Measured properties

Zr3RhH5.5 (amorphous, made by hydriding amorphous Zr3Rh) | experimental | superconducting temperature 1.21 K
ErBa2Cu3O7 (ceramic, orthorhombic, oxygen content not determined, O7 nominal) | experimental | superconducting temperature 89.9 K
U6Ni | experimental | superconducting temperature 0.41 K
Zr (hexagonal, zero magnetic field) | experimental | superconducting temperature 0.55 K
Nb (film, unimplanted 500-600 A film on Si, approximate) | experimental | superconducting temperature 8.5 K
ThSe | experimental | superconducting temperature 1.72 K
YBa2Cu3O6.92 | experimental | superconducting temperature 91.5 K
CaRh1.2Sn4.5 (cP40) | experimental | superconducting temperature 8.7 K